{"formula": "Ho2O3", "source": "lab-measured", "density [kg/m³]": 8410}
{"formula": "Cr2(SO4)3(NH4)2SO4(H2O)24", "source": "lab-measured", "density [kg/m³]": 1750}
{"formula": "Si (diamond cubic, 298 K)", "source": "lab-measured", "density [kg/m³]": 2330}
{"formula": "Ti (approximate, 293 K)", "source": "lab-measured", "density [kg/m³]": 4500}
{"formula": "Cu0.5808Ni0.4192", "source": "lab-measured", "density [kg/m³]": 8880}
{"formula": "Mg (solid at melting point, 923 K)", "source": "lab-measured", "density [kg/m³]": 1640}
{"formula": "Ag (>99% pure)", "source": "lab-measured", "density [kg/m³]": 10500}
{"formula": "KNO2 (P21/m, monoclinic, 238 K)", "source": "lab-measured", "density [kg/m³]": 1960}
{"formula": "C (graphite, theoretical (pore-free) density)", "source": "lab-measured", "density [kg/m³]": 2260}
{"formula": "SiO2 (hexagonal, 298 K)", "source": "lab-measured", "density [kg/m³]": 2650}
{"formula": "V (1800 K)", "source": "lab-measured", "density [kg/m³]": 5730}
{"formula": "CsH (298 K)", "source": "lab-measured", "density [kg/m³]": 3410}